Measured properties

compound	unit cell (lab-measured)
MgCaB6O11(H2O)6 (hydroboracite)	a = 11.76 Å, b = 6.68 Å, c = 8.2 Å
ScOBr (FeOCl type)	a = 3.551 Å, b = 3.954 Å, c = 8.7 Å
Fe5Si3 (P63/mcm, hexagonal P6_3/mcm, zero-pressure value of quadratic fit, 298 K)	a = 6.76 Å, c = 4.736 Å
PrNi2	a = 7.285 Å
Ni10P3Sn (T1, Ni10P3Sn type, annealed at 850 C, multiphase sample)	c = 9.62 Å
Cr2N (P63/mmc, Fe2N type)	a = 2.74 Å, c = 4.45 Å
Al2O3 (κ, hexagonal, smaller of two reported cells)	a = 9.71 Å, c = 17.86 Å
TlSbSe2 (orthorhombic)	a = 4.18 Å, b = 4.5 Å, c = 12 Å